Reported measurements

NH4Ho(SO4)2(H2O)4 (n_x of biaxial crystal, least principal value) | experimental | refractive index 1.5
Cu (at 589 nm) | experimental | refractive index 0.62
MgAl2(SO4)4(H2O)22 (P2, at 589 nm, pickeringite, greatest principal value) | experimental | refractive index 1.5
SiO2 (quartz, nominal value for 0.25-4.5 um passband) | experimental | refractive index 1.5
Cu3Pb(VO4)2Cl2 (at 589 nm, middle principal value) | experimental | refractive index 2.3
Ag3AsS3 (long-wavelength electronic limit n_inf, extrapolated, in the basal plane) | experimental | refractive index 2.7
Ca2SiO4 (at 589 nm, larnite, greatest principal value) | experimental | refractive index 1.7
Fe3Mg4Si8O22(OH)2 (at 589 nm, least principal value) | experimental | refractive index 1.6
CaMn(SiO4)(OH) (P212121, at 589 nm, mozartite, middle principal value) | experimental | refractive index 1.9
Al2O3 (R-3c, at 5800 nm, sapphire) | experimental | refractive index 1.6
As2S3 (at 589 nm, orpiment, monoclinic, least principal value) | experimental | refractive index 2.4
BaMnF4 (at 589 nm, greatest principal value) | experimental | refractive index 1.5
Na2Al2Si3O10(H2O)2 (at 589 nm, natrolite, mean index) | experimental | refractive index 1.5
CuO (at 589 nm, tenorite, single value given for biaxial crystal) | experimental | refractive index 2.6
BaSi2Al2O8 (at 589 nm, celsian, greatest principal value) | experimental | refractive index 1.6
Ca2Zn4Fe8(PO4)9(OH)9(H2O)16 (at 589 nm, jungite, middle principal value) | experimental | refractive index 1.7
AsI3 (at 589 nm, greatest principal value) | experimental | refractive index 2.6
InP (F-43m, zincblende, at band-gap photon energy, 298 K) | experimental | refractive index 3.5
NiSeO4(H2O)6 (at 656 nm, in the basal plane) | experimental | refractive index 1.5
(UO3)5(SiO2)2(H2O)6 (Fddd, at 589 nm, soddyite, least principal value) | experimental | refractive index 1.6
Zn (P63/mmc, at 589 nm, hcp) | experimental | refractive index 2
KCl (at 366.3 nm, 296 K) | experimental | refractive index 1.5
NaAlSi3O8 (P-1, at 589 nm, low albite, natural, Tiburon, middle principal value) | experimental | refractive index 1.5
GaAs (F-43m, zincblende, at band-gap photon energy, 298 K) | experimental | refractive index 3.7